Laboratory data

| compound | activation energy of diffusion [eV], experimental |
|---|---|
| CdTe (chemical diffusion, for Cd) | 1.1 |
| Be (combined ion backscattering and 64Cu tracer data, for Cu, along a, 693 to 1273 K) | 2 |
| Fe (α, for N) | 0.79805 |
| Ni0.97S (for S, along c, 1073 to 1153 K) | 2.84 |
| Si (interstitial Fe, for Fe, 273 to 1343 K) | 0.66 |
| Si (intrinsic, via neutral point defects, for P) | 3.66 |
| Fe80B20 (amorphous, for P) | 1.9 |
| Ni50Zr50 (amorphous, film, approximate value and composition, same for interdiffusion, for Ni) | 1.2 |